Reported measurements

CsBr (Pm-3m, B2, at 0.97 MHz) | measured | static permittivity 6.5
Ba4.2Sm6.44Nd2.76Ti18O54 (ceramic, microwave frequency) | measured | static permittivity 85
Al2O3 (ceramic, at 8.5 GHz, 393 K) | measured | static permittivity 9.5
PbZn0.25Mn0.25Nb0.5O3 (ceramic, cubic perovskite, approximate value, 373 K) | measured | static permittivity 450
BaSO4 (barytes, along b) | measured | static permittivity 12.6
LiNbO3 (clamped, congruent, doped 1 mol% ZrO2, along c, 298 K) | measured | static permittivity 30
AlN | measured | static permittivity 9.4
Sr(La0.5Ta0.5)O3 (ceramic, at 8.4 GHz) | measured | static permittivity 27.1
SrSO4 (celestine, at about 100 MHz, along b) | measured | static permittivity 18.5
Pb(Zn0.3067Nb0.6133Ti0.08)O3 (poled along [111], along [111], 298 K) | measured | static permittivity 1000
Ba3ZnTa2O9 (complex perovskite, at microwave frequency) | measured | static permittivity 30
Ba2NaNb5O15 (small alternating voltage, along a, 298 K) | measured | static permittivity 242
Ba0.75Bi8.32Ti7O27 (BiT-BBTi superlattice-structured (m=3 and m=4) layered perovskite, at 1 MHz, along c, 298 K) | measured | static permittivity 195
TiO2 (P42/mnm, rutile, in the basal plane) | measured | static permittivity 86
SiC (at 10 GHz) | measured | static permittivity 10.8
TiO2 (ceramic, approximate value, 293 K) | measured | static permittivity 80